Values from experiment

composition, source, density [g/cm³]
Ca2SiO4 (larnite), measured, 3.27
SiCl4 (176 K), measured, 1.9